As measured, Ti3Sb is found to have a superconducting temperature of 5.8 K.
As measured, Ti (at zero pressure after pressure cycling to about 25 kbar) is found to have a superconducting temperature of 0.32 K.
As measured, La0.55Lu0.45 (hexagonal, La type) is found to have a superconducting temperature of 2.2 K.
As measured, Y0.98Ca0.02Ba2Cu4O8 (Y-124) is found to have a superconducting temperature of 87 K.
V2MnSi (Pm-3n, Cr3Si type, ternary phase, 25 at.% Mn) was studied experimentally, and its superconducting temperature equals 12.5 K.
As measured, Tl1.7Ca0.9Ba2Cu2.3O8.1 (Tl2122, body-centered tetragonal) is found to have a superconducting temperature of 108 K.
La3Tl (Pm-3m, AuCu3 type) was studied experimentally, and its superconducting temperature equals 8.86 K.
As measured, Na1.5Ba6Si46 (Pm-3n, type I clathrate) is found to have a superconducting temperature of 2.6 K.
As measured, PbMo6S8 is found to have a superconducting temperature of 13.9 K.
Cd (average of SRM 767 devices, T76 scale) was studied experimentally, and its superconducting temperature equals 0.5199 K.
La1.925Sr0.075CuO4 (ceramic, K2NiF4 type (T phase), nominal composition) was studied experimentally, and its superconducting temperature equals 28 K.
As measured, B6Th is found to have a superconducting temperature of 0.74 K.